Experimental results

- Nb2PC (211 MAX phase, theoretical density from lattice parameters): density (experimental) 7.09 g/cm³
- Na(NH4)H(PO4)(H2O)4 (stercorite): density (experimental) 1.554 g/cm³